KAlSi3O8 (orthoclase) | lab-measured | density 2.563 g/cm³
Ca2Al4Si8O24(H2O)13 (R-3m, chabazite) | lab-measured | density 2.1 g/cm³
NbN (Fm-3m, δ, cubic, B1 (rock-salt), calculated from X-ray lattice constants) | lab-measured | density 8.47 g/cm³
CeSi2 (body-centred tetragonal) | lab-measured | density 5.31 g/cm³
NaAl3(SO4)2(OH)6 (R3m, natroalunite, 298 K) | lab-measured | density 2.821 g/cm³
Na2B4O5(OH)4(H2O)3 (R32, tincalconite) | lab-measured | density 1.94 g/cm³
MnBr2 (hexagonal) | lab-measured | density 4.39 g/cm³
OsO2 (P42/mnm, rutile, directly measured density) | lab-measured | density 11.38 g/cm³
P (amorphous, specific gravity, water at 0 C = 1) | lab-measured | density 2.089 g/cm³
BeAl2O4 (chrysoberyl, natural gem, specific gravity) | lab-measured | density 3.73 g/cm³
Zn3N2 (cubic, Tl2O3 type) | lab-measured | density 6.22 g/cm³
Os (rounded to integer) | lab-measured | density 23 g/cm³
Ca3Al7(SiO4)3(PO4)4(OH)3(H2O)16.5 (P6/mmm, perhamite) | lab-measured | density 2.53 g/cm³
Au2Bi (maldonite) | lab-measured | density 15.6 g/cm³
Rb2CoI4 (P21/m, Sr2GeS4 type) | lab-measured | density 4.02 g/cm³
AgDyTe2 (tetragonal, AgGdTe2 type) | lab-measured | density 7.5 g/cm³
V (cubic, 225 K) | lab-measured | density 6.025 g/cm³
Pb(SbS2)2 (zinckenite, natural mineral, specific gravity) | lab-measured | density 5.21 g/cm³
Fe(OH)3 (monoclinic, 298 K) | lab-measured | density 3.12 g/cm³
Fe0.903S (pyrrhotite, natural crystal, initial density of shock sample) | lab-measured | density 4.584 g/cm³
NiO(OH) (powder, β) | lab-measured | density 4.62 g/cm³
BaPt(OH)6(H2O) (P21/m, monoclinic, directly measured, not from X-rays) | lab-measured | density 4.66 g/cm³
IrSi3 (hexagonal) | lab-measured | density 8.48 g/cm³
CuN3 (I41/a) | lab-measured | density 3.26 g/cm³
Na3Bi (P63/mmc, hexagonal, calculated density) | lab-measured | density 3.7 g/cm³
CaCO3 (R-3c, calcite, specific gravity) | lab-measured | density 2.7 g/cm³
ZrSiO4 (I41/amd, zircon, given as specific gravity) | lab-measured | density 4.68 g/cm³
AlN (hexagonal, theoretical full density) | lab-measured | density 3.26 g/cm³
HfN (cubic, theoretical density from lattice) | lab-measured | density 13.84 g/cm³
CaMg(CO3)2 (trigonal, X-ray density, 298 K) | lab-measured | density 2.866 g/cm³
Mg(UO2)2Si2O7(H2O)6 (C2/m, sklodowskite, calculated from unit cell) | lab-measured | density 3.638 g/cm³
FeGe(OH)6 (P42/n, stottite, X-ray density) | lab-measured | density 3.545 g/cm³